Table 7. Band gap of some solids
Material	E_g (eV)
HgBr2	3.6
HgGa2Se4	1.95